{"formula": "(Pb4O2Al(OH)5)2(S2O3)2H2(S2O3)(H2O)5 (dinilawiite)", "source": "measured", "monoclinic angle β [°]": 107}
{"formula": "CaAl2SiO6 (Ca Tschermak molecule, diopside type, 298 K)", "source": "measured", "monoclinic angle β [°]": 106}
{"formula": "Y5S7 (monoclinic)", "source": "measured", "monoclinic angle β [°]": 74}
{"formula": "Li2MnSnS4 (β, monoclinic)", "source": "measured", "monoclinic angle β [°]": 90}
{"formula": "Na3HP2O7(H2O)9", "source": "measured", "monoclinic angle β [°]": 114}
{"formula": "Fe2(MoO4)3 (monoclinic, 298 K)", "source": "measured", "monoclinic angle β [°]": 125}
{"formula": "KGaSi3O8 (high sanidine, 298 K)", "source": "measured", "monoclinic angle β [°]": 116}
{"formula": "K0.54Sn3.54Bi11.46Se21 (monoclinic)", "source": "measured", "monoclinic angle β [°]": 112}
{"formula": "KFe(SO4)2(H2O) (krausite)", "source": "measured", "monoclinic angle β [°]": 103}
{"formula": "Sr2NiTeO6 (powder, monoclinic double perovskite, nanocrystalline, 77 nm crystallites, 292 K)", "source": "measured", "monoclinic angle β [°]": 125}
{"formula": "Sm4Si2O7N2", "source": "measured", "monoclinic angle β [°]": 111}
{"formula": "Ba(B(OH)4)2(H2O) (powder, P21/c setting)", "source": "measured", "monoclinic angle β [°]": 102}